Cu (fcc, solid at the melting point, 1356 K) by measurement -> density 8382 kg/m³
Ag (cast, approximate) by measurement -> density 10500 kg/m³
Fe (150 K) by measurement -> density 7890 kg/m³
Pr (α, dhcp, 297 K) by measurement -> density 6773 kg/m³
ZrO2 (monoclinic (baddeleyite)) by measurement -> density 5850 kg/m³
Cr (whisker) by measurement -> density 7197 kg/m³
Mg1.84Fe0.15SiO4 (Pnma, olivine) by measurement -> density 3299 kg/m³
Fe0.95O by measurement -> density 5700 kg/m³
GaSe by measurement -> density 5040 kg/m³
Na2SO3(H2O)7 (298 K) by measurement -> density 1530 kg/m³
NaFe3Al6(OH)4B3O9(Si6O18) (R3m, schorl) by measurement -> density 3270 kg/m³
Cr (Im-3m, bcc) by measurement -> density 7140 kg/m³
FeI2 (hexagonal, 298 K) by measurement -> density 5315 kg/m³
LiOH (solid near melting temperature) by measurement -> density 1425 kg/m³
BeO (ceramic) by measurement -> density 2989 kg/m³
Th (α, 298 K) by measurement -> density 11720 kg/m³
NaOH(H2O) by measurement -> density 1710 kg/m³
TiO2 (300 K) by measurement -> density 4157 kg/m³
SiO2 (amorphous, fused quartz, 300 K) by measurement -> density 2220 kg/m³
Al2O3 by measurement -> density 3988 kg/m³
Ni (600 K) by measurement -> density 8780 kg/m³
As (metallic, 293 K) by measurement -> density 5730 kg/m³
MnFe2O4 (Fd-3m, jacobsite, spinel) by measurement -> density 4870 kg/m³
BiFeO3 (R3c) by measurement -> density 8310 kg/m³